Measured properties

[lab-measured] ZnO (film, Al-doped, sputtered in Ar with 2.00% O2, Tauc plot): optical gap = 3.11 eV
[lab-measured] TiO2 (film, plasma ion-assisted evaporated film): optical gap = 3.33 eV
[lab-measured] Sr0.895La0.07TiO3 (from absorption edge onset, UV-vis diffuse reflectance): optical gap = 3.29 eV
[lab-measured] Ti0.993V0.007O2 (I41/amd, powder, anatase, 0.7 at% V-doped, nominal, UV-Vis diffuse reflectance): optical gap = 3.03 eV
[lab-measured] In2O3 (direct, undoped): optical gap = 3.75 eV
[lab-measured] SiC (R3m, 21R, indirect exciton gap, i.e. gap minus exciton binding energy, 4.2 K): optical gap = 2.86 eV
[lab-measured] MoSe2 (direct, grown by vapour transport): optical gap = 1.6 eV
[lab-measured] LaGdCuO4 (charge-transfer absorption peak position, excitonic, reflectivity, in the basal plane, 290 K): optical gap = 1.8 eV
[lab-measured] Si (amorphous, film, hydrogenated a-Si, glow-discharge grown at 350 C, optical reflection and transmission): optical gap = 1.59 eV
[lab-measured] Mg0.1Zn0.9O (film, optical transmittance derivative): optical gap = 3.47 eV
[lab-measured] In2O3 (film, direct allowed, highest negative substrate bias, plasma-bombarded, sputtered on glass, Tauc plot): optical gap = 3.45 eV
[lab-measured] Gd2GeSe5: optical gap = 1.9 eV